Values from experiment

According to lab measurements, Ge (unirradiated, light holes, 4.2 K) has a hole mass of 0.041 m_e.
In the laboratory, InP (band-edge mass along [111], p-type, light holes) shows a hole mass of 0.12 m_e.
In the laboratory, C (Fd-3m, diamond, light holes) shows a hole mass of 0.25 m_e.
According to lab measurements, GaSb (F-43m, zincblende, split-off) has a hole mass of 0.12 m_e.
In the laboratory, GaAs (F-43m, zincblende, light holes) shows a hole mass of 0.07 m_e.
In the laboratory, Si (diamond, heavy holes) shows a hole mass of 0.49 m_e.
In the laboratory, PbTe (Fm-3m, halite, band curvature mass, L valleys, longitudinal, 298 K) shows a hole mass of 0.27 m_e.
According to lab measurements, GaN (P63mc, wurtzite) has a hole mass of 0.8 m_e.
In the laboratory, Ge (magnetic field parallel to [110], heavy holes, 4 K) shows a hole mass of 0.352 m_e.
In the laboratory, TlFeTe2 (derived from transport data) shows a hole mass of 0.074 m_e.
In the laboratory, GaAs (average over crystal directions, 300 K) shows a hole mass of 0.5 m_e.
In the laboratory, Ge (heavy holes, 4 K) shows a hole mass of 0.3 m_e.
In the laboratory, Bi2Te3 (density-of-states, heavy holes) shows a hole mass of 0.69 m_e.
In the laboratory, PbTe (curvature mass, multiple valence band maxima, longitudinal, 298 K) shows a hole mass of 0.27 m_e.
In the laboratory, Mg2Pb (Fm-3m, antifluorite, averaged value, semimetal, perpendicular to 100, heavy holes) shows a hole mass of 0.35 m_e.
According to lab measurements, In0.53Ga0.47As (along [001], heavy holes) has a hole mass of 0.465 m_e.